According to lab measurements, CaLu2O4 (CaFe2O4 type) has a unit cell of a = 9.731 Å, b = 3.304 Å, c = 11.573 Å.

In the laboratory, Zn(BPO4(OH)2) (orthorhombic) shows a unit cell of a = 9.151 Å, b = 8.972 Å, c = 10.592 Å.

In the laboratory, Mg2SiO4 (Fd-3m, spinel) shows a unit cell of a = 8.08 Å.

In the laboratory, InGaCoO4 (R-3m, (1,1)-type) shows a unit cell of c = 25.86 Å.

According to lab measurements, CsIO3 (monoclinic) has a unit cell of a = 9.32 Å, b = 9.32 Å, c = 9.32 Å.

In the laboratory, ZnGa2Se4 (defect chalcopyrite structure uncertain, 298 K) shows a unit cell of a = 5.496 Å, c = 10.99 Å.

In the laboratory, Na2Ga2SnS6 (α, orthorhombic) shows a unit cell of a = 12.738 Å.

In the laboratory, ZrC0.70 (fcc, arc-melted, 8.4 wt% C, <0.2 wt% O) shows a unit cell of a = 4.698 Å.

According to lab measurements, IrP3 (skutterudite, 298 K) has a unit cell of a = 8.015 Å.

In the laboratory, CeSi2 (I41/amd, ThSi2 type, along a) shows a unit cell of a = 4.192 Å.

According to lab measurements, Ag (99.999% purity) has a unit cell of a = 4.086 Å.

According to lab measurements, Yb2Sn2O7 (Fd-3m, pyrochlore) has a unit cell of a = 10.304 Å.